Measured properties

compound & method & density [g/cm³] \\
\hline
Mg (99.8% purity) & experiment & 1.738 \\